Values from experiment

Pb3ZnNb2O9 (perovskite, relaxor, diffuse transition, Tm of permittivity maximum, approximate) | experimental | ferroelectric Curie temperature 140 °C